Measured properties

compound	static permittivity (experimental)
SiO2 (quartz, along c)	4.68
CuPbAsS3 (seligmannite, at 2 GHz, 295 K)	40